Researchers measured SiO2 (quartz, in the basal plane, 273 K) and found that its thermal conductivity is 7.21 W/(m K).